Experimental results

compound	bond length (measured) [Å]
CsVBr3 (for V-Br)	2.59